When Gd3Ga5O12 (garnet, 293 K) is measured, the elastic constant C11 is 285.9 GPa.
Researchers measured Na (Im-3m, A2, adiabatic, 78 K) and found that its elastic constant C11 is 8.57 GPa.
When Cd is measured, the elastic constant C11 is 116 GPa.
When AlN (P63mc, wurtzite) is measured, the elastic constant C11 is 390 GPa.
When Ag (adiabatic, 298 K) is measured, the elastic constant C11 is 124 GPa.
When NiO (read from graph) is measured, the elastic constant C11 is 334 GPa.
When W (293 K) is measured, the elastic constant C11 is 512.6 GPa.
When ZnSO4(H2O)7 (orthorhombic, 298 K) is measured, the elastic constant C11 is 33.2 GPa.